Laboratory data

[lab-measured] Fe5Sn3 (P63/mmc, B8_2 type, for Sn, 77 K): hyperfine field = 74 kOe
[lab-measured] Ni3Fe (disordered by splat cooling, average field, for Fe): hyperfine field = 290.8 kOe
[lab-measured] Ho2Fe17N2.6 (weighted average over sites, for Fe, 85 K): hyperfine field = 347 kOe
[lab-measured] Yb6Fe23 (Fm-3m, Th6Mn23 type, b site, for Fe, 16 K): hyperfine field = 370 kOe
[lab-measured] Fe2C (ε-carbide, hexagonal, second of two components, extracted from tempered Fe-C-Si alloy, for Fe): hyperfine field = 174 kOe
[lab-measured] Fe2.5Mn0.5Si (A,C site, third of three resolved fields, for Fe, 77 K): hyperfine field = 120 kOe
[lab-measured] Fe(OH)3 (site 1 of two about equally occupied sites, for Fe, 4.2 K): hyperfine field = 486 kOe
[lab-measured] LaFeO3 (perovskite, high-spin Fe3+, for Fe, 4.2 K): hyperfine field = 564 kOe
[lab-measured] Y0.5Ho0.5Fe2 (for Fe, 300 K): hyperfine field = 200 kOe
[lab-measured] Mn4Sn (powder, approximate; field negative, for Sn, 298 K): hyperfine field = 40 kOe
[lab-measured] Fe2B (body-centered tetragonal, one of two magnetically inequivalent Fe sites, at 4.2 or 77 K, for Fe): hyperfine field = 252 kOe
[lab-measured] Fe3O4 (Fd-3m, spinel, octahedral site, 1-2% Sn dopant; field sign negative, for Sn, 298 K): hyperfine field = 207 kOe